Researchers measured BeCaF4 (at 589 nm, least principal value) and found that its refractive index is 1.388.